Measured properties

Experiments find that ZnTe (cubic, 298 K) has a density of 5.51 g/cm³.
Experiments find that Ag has a density of 10.53 g/cm³.
Experiments find that Cr (initial density of shock samples) has a density of 7.117 g/cm³.
Experiments find that H2 (solid, solid at its melting point, 14 K) has a density of 0.0871 g/cm³.